Reported measurements

composition	elastic constant C66 (measured) [GPa]
AgGaS2 (I-42d, chalcopyrite)	30.8
RbH2PO4	3.56